Values from experiment

- Ti (for Ag, 1213 to 1863 K): activation energy of diffusion (measured) 180 kJ/mol
- Ce (γ, for Co, 920 to 1000 K): activation energy of diffusion (measured) 35.6 kJ/mol
- Al (for Ni, 742 to 924 K): activation energy of diffusion (measured) 146 kJ/mol
- W (Im-3m, bcc, for C): activation energy of diffusion (measured) 188 kJ/mol
- Fe (applied at 1000 C, for C): activation energy of diffusion (measured) 142.3 kJ/mol
- Al (for Fe, 823 to 913 K): activation energy of diffusion (measured) 192.6 kJ/mol
- Fe (α, chemical interdiffusion, 1.1-1.2 mol% Mo, for Mo, 1203 to 1533 K): activation energy of diffusion (measured) 241 kJ/mol
- Fe0.946Cr0.054 (polycrystal, α, paramagnetic, for Fe): activation energy of diffusion (measured) 250 kJ/mol
- MgO (polycrystal, intrinsic region, undoped, sintered at 1250 C, for O, 1409 to 1603 K): activation energy of diffusion (measured) 409.6 kJ/mol
- Mg3Al2(SiO4)3 (pyrope garnet, for Mg, 1023 to 1173 K): activation energy of diffusion (measured) 239 kJ/mol
- Fe (Im-3m, bcc, fully ordered ferromagnetic state, extrapolated to 0 K, for Fe): activation energy of diffusion (measured) 289.7 kJ/mol
- Mg2SiO4 (olivine, self-diffusion, for O): activation energy of diffusion (measured) 290 kJ/mol
- Pr (polycrystal, β, for Fe, 1075 to 1180 K): activation energy of diffusion (measured) 43.5 kJ/mol
- Fe (Im-3m, polycrystal, α, paramagnetic, for Nb, 1059 to 1162 K): activation energy of diffusion (measured) 252 kJ/mol
- Ti (polycrystal, β, second (low-Q) term of two-exponential fit, for V, 1173 to 1813 K): activation energy of diffusion (measured) 145.3 kJ/mol
- Sn (for Sn, in the basal plane, 433 to 501 K): activation energy of diffusion (measured) 105.1 kJ/mol
- Al (for V, 751 to 892 K): activation energy of diffusion (measured) 303 kJ/mol
- Ca (for Ca, 773 to 1073 K): activation energy of diffusion (measured) 161 kJ/mol
- Si (for Si): activation energy of diffusion (measured) 484.3 kJ/mol
- Cd (for Au, in the basal plane, 453 to 578 K): activation energy of diffusion (measured) 110.7 kJ/mol
- Al0.355Fe0.645 (polycrystal, for Co): activation energy of diffusion (measured) 280.5 kJ/mol
- KCl (for Bi, 670 to 950 K): activation energy of diffusion (measured) 94 kJ/mol
- Ti (β, chemical diffusion, dilute solute, for C, 1613 to 1873 K): activation energy of diffusion (measured) 94.6 kJ/mol
- SiO2 (amorphous, vitreous silica, for He, 573 to 1307 K): activation energy of diffusion (measured) 27.7 kJ/mol
- MgO (for Co, 1273 to 2073 K): activation energy of diffusion (measured) 206.8 kJ/mol
- Cd (for Au, in the basal plane, 448 to 583 K): activation energy of diffusion (measured) 111 kJ/mol
- Y2O3 (for O, 1373 to 1773 K): activation energy of diffusion (measured) 191 kJ/mol
- V (below 600 K, for D): activation energy of diffusion (measured) 7.12 kJ/mol
- Ce (for Ce, 992 to 1044 K): activation energy of diffusion (measured) 87.5 kJ/mol
- Cu (for Ni): activation energy of diffusion (measured) 242 kJ/mol
- ZnO (for Zn, 1173 to 1298 K): activation energy of diffusion (measured) 305.1 kJ/mol
- Nb (polycrystal, chemical diffusion, 0-5 at.% Zr, for Zr, 2070 to 2370 K): activation energy of diffusion (measured) 349.26 kJ/mol